Laboratory data

According to lab measurements, GaAs (under equilibrium As vapour pressure of about 0.095 MPa) has a melting point of 1237 °C.

According to lab measurements, FeBr2 has a melting point of 688 °C.

According to lab measurements, CdSe has a melting point of 1300 °C.

According to lab measurements, Au (rounded to nearest 10 C) has a melting point of 1060 °C.

According to lab measurements, Na2ZrSi2O7 has a melting point of 1470 °C.

According to lab measurements, Yb2O3 (powder) has a melting point of 2372 °C.

According to lab measurements, KCaCl3 (chlorocalcite) has a melting point of 754 °C.

According to lab measurements, Np has a melting point of 630 °C.